Measured properties

[measured] LiNbO3 (remanent polarisation, bulk): spontaneous polarisation = 71 μC/cm²